Laboratory data

formula	electronic permittivity (lab-measured)
AgInSe2 (I-42d, chalcopyrite)	7.2
ZnO (hexagonal, along c)	4.05
LiNbO3 (n^2 extrapolated to infinite wavelength, along c, 298 K)	4.482
MoTe2 (P63/mmc, 2H, from reflectance at 1.6 um, at liquid-nitrogen temperature, along c)	8.4
GaP (low-frequency limit of interband (electronic) response)	8.6
CdSe (P63mc, wurtzite, along c, 300 K)	6.2
Ag2Te (P2/m, α, monoclinic)	16
PbS (optical frequency)	17.2
SiO2 (quartz, at optical frequencies, along c)	2.41
CdGa2S4 (along c, 300 K)	6.2
GeTe (295 K)	36